Reported measurements

Experiments find that Ca2TmRuO6 (double perovskite) has a Néel temperature of 17 K.

Experiment gives CrAs a Néel temperature of 265 K.

Experiment gives LaMnO3 (A-type order) a Néel temperature of 145 K.

Experiments find that Mn3Si (Fm-3m, D0_3) has a Néel temperature of 22 K.

Experiments find that ErNi2B2C (I4/mmm, LuNi2B2C type) has a Néel temperature of 6 K.

Experiment gives Pr2CuO4 (T') a Néel temperature of 284 K.

Experiment gives Er (hexagonal) a Néel temperature of 80 K.

Experiments find that NiS (P63/mmc, B8 (NiAs type), coincides with semiconductor-metal transition) has a Néel temperature of 265 K.

Experiment gives MnTe2 (Pa-3, pyrite) a Néel temperature of 80 K.

Experiment gives Gd0.5Nd0.5 a Néel temperature of 100 K.

Experiment gives NaFeF3 a Néel temperature of 90 K.

Experiment gives UC0.10N0.90 (Fm-3m, NaCl type) a Néel temperature of 32 K.

Experiment gives K4MnCl6 a Néel temperature of 0.439 K.

Experiment gives SrFeO3 (cubic perovskite, helical spin structure) a Néel temperature of 134 K.

Experiment gives KFeF3 (cubic perovskite) a Néel temperature of 115 K.

Experiments find that YCrO3 (Pnma, Cr sublattice) has a Néel temperature of 141 K.